According to lab measurements, Sb2O3 (orthorhombic, approximate) has a density of 5.7 g/cm³.
In the laboratory, Ca15(CBN)6(C2)2F2 (cubic) shows a density of 2.67 g/cm³.